Laboratory data

| composition | unit cell, experimental |
|---|---|
| DyMn2O5 (298 K) | b = 8.555 Å |
| W2N (β, face-centered cubic) | a = 4.118 Å |
| YBa2Cu3O6.59 (film, c-oriented on MgO, oxygen content inferred from c) | c = 11.75 Å |
| MnGd3GaS7 (P63) | a = 9.7 Å, c = 6.07 Å |
| Ce0.6Pr0.4Al2 | a = 8.05 Å |
| CaPtF6 (R-3, powder, LiSbF6 type) | a = 5.25 Å, c = 14.78 Å |
| Ni12P5 (I4/m, LT, Ni12P5 type, annealed at 1050 C, with Ni2P) | a = 8.647 Å |
| CoGeF6(H2O)6 (R-3m, pseudohexagonal cell) | a = 19.55 Å, c = 9.48 Å |
| Li (Im-3m, bcc) | a = 3.52 Å |
| Sn3Pb6Sb3FeS16 (potosiite, pseudo-tetragonal subcell, triclinic) | a = 5.88 Å |
| W2B (γ, tetragonal) | a = 5.564 Å, c = 4.74 Å |
| W5Si3 (tetragonal) | c = 4.97 Å |
| CoRh2Te4 (trigonal, 298 K) | a = 3.953 Å |
| Li2AlGe (cubic) | a = 6.16 Å |
| Te2Rh3 (oC20) | a = 3.697 Å, b = 12.446 Å, c = 7.694 Å |
| ZrP (β, TiP type, hexagonal) | a = 3.684 Å, c = 12.554 Å |
| ThSi2 (tetragonal) | a = 4.126 Å, c = 14.346 Å |
| Mg12Nd (I4/mmm, Mn12Th type) | a = 10.3 Å |
| USnTe (tetragonal) | a = 4.26 Å, c = 9.131 Å |
| Gd6Ga3.33Se14 (hexagonal Ce6Al3.33S14 type) | a = 10.28 Å, c = 6.14 Å |
| Ba(Fe0.5W0.5)O3 ((NH4)3FeF6 type) | a = 8.133 Å |
| TlFeP2O7 (NaFeP2O7 (I) type) | a = 7.513 Å, b = 9.987 Å, c = 8.259 Å |
| AgPbAsS3 (marrite, monoclinic) | a = 7.271 Å |
| CuFeO2 (powder, delafossite, electric kiln fired) | c = 17.109 Å |